{"formula": "SiC (373 to 1173 K)", "source": "measured", "linear thermal expansion coefficient [10⁻⁶/K]": 4.74}
{"formula": "C (polycrystal, graphite, pyrolytic graphite, along c, 298 K)", "source": "measured", "linear thermal expansion coefficient [10⁻⁶/K]": 23.4}
{"formula": "MoSi2 (tetragonal, along c, 293 to 1073 K)", "source": "measured", "linear thermal expansion coefficient [10⁻⁶/K]": 9.7}
{"formula": "B (reinforcement fibre)", "source": "measured", "linear thermal expansion coefficient [10⁻⁶/K]": 6.3}
{"formula": "Cu (oxygen-free copper, 99.9%, 293 to 573 K)", "source": "measured", "linear thermal expansion coefficient [10⁻⁶/K]": 17.7}
{"formula": "SrCl2 (smoothed values, cast specimen, 300 K)", "source": "measured", "linear thermal expansion coefficient [10⁻⁶/K]": 24.2}
{"formula": "OsO2 (P42/mnm, rutile, in the basal plane, 683 K)", "source": "measured", "linear thermal expansion coefficient [10⁻⁶/K]": 19.4}
{"formula": "Al2TiO5 (tielite (pseudobrookite type), bulk ceramic, not lattice expansion, 297 to 1273 K)", "source": "measured", "linear thermal expansion coefficient [10⁻⁶/K]": -2}
{"formula": "LaNi0.6Co0.4O3 (perovskite)", "source": "measured", "linear thermal expansion coefficient [10⁻⁶/K]": 11.9}
{"formula": "Pr2Fe14B (paramagnetic, mean from Curie temperature to 1000 K)", "source": "measured", "linear thermal expansion coefficient [10⁻⁶/K]": 16.2}
{"formula": "Lu2(MoO4)3 (orthorhombic, along c, 298 to 1073 K)", "source": "measured", "linear thermal expansion coefficient [10⁻⁶/K]": -7.75}
{"formula": "Nd2O3 (1273 K)", "source": "measured", "linear thermal expansion coefficient [10⁻⁶/K]": 11.37}
{"formula": "Al6Si2O13 (ceramic, mullite, porosity below 5%, 296 K)", "source": "measured", "linear thermal expansion coefficient [10⁻⁶/K]": 5.3}
{"formula": "Lu2W3O12 (average linear, anisotropic material, 400 to 900 K)", "source": "measured", "linear thermal expansion coefficient [10⁻⁶/K]": -6.8}
{"formula": "SiC (ceramic, self-bonded, not fully dense)", "source": "measured", "linear thermal expansion coefficient [10⁻⁶/K]": 3.78}
{"formula": "SiO2 (amorphous, vitreous silica)", "source": "measured", "linear thermal expansion coefficient [10⁻⁶/K]": 0.558}
{"formula": "ZnSe (cubic)", "source": "measured", "linear thermal expansion coefficient [10⁻⁶/K]": 7.8}
{"formula": "Mg (hexagonal, along c, 298 K)", "source": "measured", "linear thermal expansion coefficient [10⁻⁶/K]": 27.1}
{"formula": "LaNb0.9As0.1O4 (I41/a, scheelite, in dry Ar, 613 to 1273 K)", "source": "measured", "linear thermal expansion coefficient [10⁻⁶/K]": 8.6}
{"formula": "Ag (10 K)", "source": "measured", "linear thermal expansion coefficient [10⁻⁶/K]": 0.1}
{"formula": "Cu (film, thin-film value used as simulation input)", "source": "measured", "linear thermal expansion coefficient [10⁻⁶/K]": 17.7}
{"formula": "KAlSi2O6 (I41/a, tetragonal (low leucite), approximate, low-temperature phase below about 600 C)", "source": "measured", "linear thermal expansion coefficient [10⁻⁶/K]": 20}
{"formula": "Mo (linear term at 0 C of quadratic fit to measured length, 273 K)", "source": "measured", "linear thermal expansion coefficient [10⁻⁶/K]": 5.01}
{"formula": "Cr2O3 (298 to 773 K)", "source": "measured", "linear thermal expansion coefficient [10⁻⁶/K]": 8.43}